| composition | quadrupole splitting [mm/s], experimental |
|---|---|
| Sn3BrF5 (for Sn, 80 K) | 1.18 |
| Mg0.914Fe0.076Al1.999O4 (Fd-3m, spinel, Fe2+, smaller-splitting doublet; quenched from 1000 C, for Fe, 240 K) | 1.38 |
| Sn (polycrystal, β, for Sn, 293 K) | 0.46 |
| BiFeO3 (rhombohedrally distorted perovskite, for Fe, 677 K) | 0.54 |
| (NH4)2FeCl5(H2O) (for Fe, 77 K) | 0.41 |
| FeCl3 (for Fe, 4.2 K) | 0.04 |
| SrTeO3 (for Te, 80 K) | 5.97 |
| BaSnF4 (for Sn, 298 K) | 1.53 |
| FeTiO3 (R-3, ilmenite, ilmenite component in lunar rock, for Fe, 295 K) | 0.7 |
| Ge (dilute 57Co/57Fe impurity in Ge, n- and p-type, for Fe, 298 K) | 0.42 |
| SnO (amorphous, film, as-deposited, film also contains SnO2 and Sn, for Sn, 295 K) | 1.87 |
| NiFeF5(H2O)2 (Fe3+ site, for Fe, 300 K) | 0.57 |